Values from experiment

Task: give the experimental result for LiBr (300 K).
Answer: zone-centre TO phonon 170.9 cm⁻¹

Q: What zone-centre TO phonon has been measured for Si (isotopically enriched 30Si, degenerate TO/LO, 298 K)?
A: 503.9 cm⁻¹.

Task: give the experimental result for C (Fd-3m, diamond, zone-centre Raman phonon, 100 K).
Answer: zone-centre TO phonon 1350 cm⁻¹

Task: give the experimental result for AgBr.
Answer: zone-centre TO phonon 81 cm⁻¹

Task: give the experimental result for Si (film, P-doped polycrystalline film, PH3/SiH4 0.05%, partly amorphous, 298 K).
Answer: zone-centre TO phonon 517.68 cm⁻¹

Q: What zone-centre TO phonon has been measured for CdS0.015Se0.985 (E1, upper of two modes, in the basal plane)?
A: 266 cm⁻¹.

Task: give the experimental result for AlN (P63mc, film, wurtzite, E1, thin buffer layer on sapphire).
Answer: zone-centre TO phonon 658 cm⁻¹

Task: give the experimental result for ZnO (P63mc, wurtzite, E1, bulk).
Answer: zone-centre TO phonon 407 cm⁻¹

Q: What zone-centre TO phonon has been measured for CsI (300 K)?
A: 61.85 cm⁻¹.

Q: What zone-centre TO phonon has been measured for ZnO (P63mc, film, wurtzite, E1, five-layer nanocrystalline film)?
A: 409.6 cm⁻¹.

Task: give the experimental result for RbF (Fm-3m, NaCl type).
Answer: zone-centre TO phonon 156 cm⁻¹

Task: give the experimental result for AlN (P63mc, wurtzite, E1).
Answer: zone-centre TO phonon 668 cm⁻¹